Reported measurements

compound, source, melting point [°C]
SrSi2, experimental, 1100
SnBr2 (orthorhombic), experimental, 232
Ag0.382Zn0.618 (γ), experimental, 664
HfCl4 (under elevated pressure), experimental, 432